Laboratory data

## KMn0.9Co0.1F3 (tetragonal, pseudocubic perovskite subcell, 162.9 K)
Experimental results
unit cell: a = 4.173 Å, c = 4.181 Å

## Na4P2O7(H2O)10
Experimental results
unit cell: b = 6.96 Å, c = 14.85 Å

## Cu25.1As5.6V2.2S32 (P-43n, arsenosulvanite)
Experimental results
unit cell: a = 10.527 Å

## Cd3Cr2Ge3O12 (Ia-3d, garnet)
Experimental results
unit cell: a = 12.2 Å

## Mg2VO4 (Fd-3m, spinel, slowly cooled)
Experimental results
unit cell: a = 8.389 Å

## Rb (Im-3m, bcc)
Experimental results
unit cell: a = 5.63 Å

## CrTaO4 (rutile)
Experimental results
unit cell: a = 4.635 Å, c = 3.015 Å

## Zr3Al (Pm-3m, L1_2)
Experimental results
unit cell: a = 4.381 Å

## AlPd (Pm-3m, CsCl type, high-temperature form)
Experimental results
unit cell: a = 3.036 Å

## Y (hexagonal)
Experimental results
unit cell: a = 3.67 Å

## BCo2 (I4/mcm, C16)
Experimental results
unit cell: a = 5.015 Å, c = 4.22 Å

## NaNbO3 (Pm-3m, powder, U, cubic perovskite, 1075 K)
Experimental results
unit cell: a = 3.951 Å

## MnCsPO4 (NH4LiSO4-type framework)
Experimental results
unit cell: a = 9.575 Å, b = 9.128 Å, c = 5.595 Å

## CaH2 (PbCl2-like, Pbnm axis setting)
Experimental results
unit cell: a = 6.838 Å, b = 5.936 Å, c = 3.6 Å

## PbMg(CO3)2 (R32, hexagonal axes)
Experimental results
unit cell: a = 4.924 Å, c = 16.56 Å

## TlDyS2 (R-3m, alpha-NaFeO2 type)
Experimental results
unit cell: a = 4.06 Å, c = 22.35 Å

## La0.9Ca0.1CoO3 (powder, rhombohedral perovskite, hexagonal axes)
Experimental results
unit cell: a = 5.443 Å, c = 13.104 Å

## Cu2In2SiS6 (monoclinic)
Experimental results
unit cell: a = 11.873 Å, b = 6.788 Å, c = 11.972 Å

## Na3P3O9(H2O)6
Experimental results
unit cell: a = 9.5 Å, b = 11.03 Å, c = 7.98 Å

## Ca5(AsO4)3(OH) (apatite)
Experimental results
unit cell: a = 9.7 Å, c = 6.93 Å

## PbSc0.4333W0.2167Ti0.35O3 (Fm-3m, powder, perovskite, B-site ordered, doubled perovskite cell; temperature not stated (20 K or 290 K))
Experimental results
unit cell: a = 8.062 Å

## KInS2 (I4/mcm, TlSe type, 298 K)
Experimental results
unit cell: a = 7.769 Å, c = 6.672 Å

## WSi2 (P6222, CrSi2 type, hexagonal, 300 K)
Experimental results
unit cell: a = 4.614 Å, c = 6.414 Å

## Zn2TeO3Br2 (orthorhombic)
Experimental results
unit cell: a = 10.545 Å, b = 16.093 Å, c = 7.724 Å

## ZnCO3 (R-3c, calcite type)
Experimental results
unit cell: a = 4.652 Å, c = 15.025 Å

## Cu2HgSnS4 (tetragonal)
Experimental results
unit cell: c = 10.844 Å

## W (Im-3m, α, bcc)
Experimental results
unit cell: a = 3.164 Å

## NaAl3(PO4)2(OH)4 (brazilianite, monoclinic)
Experimental results
unit cell: c = 7.097 Å

## Te (hP3)
Experimental results
unit cell: a = 4.46 Å

## Rb2NaDyCl6 (tetragonal elpasolite)
Experimental results
unit cell: a = 10.576 Å, c = 10.652 Å

## Ho2PdSi3 (P6/mmm, AlB2 type, AlB2-type subcell)
Experimental results
unit cell: a = 4.076 Å, c = 4.021 Å

## NaVO3 (high-temperature orthorhombic)
Experimental results
unit cell: a = 5.362 Å, b = 14.155 Å, c = 3.65 Å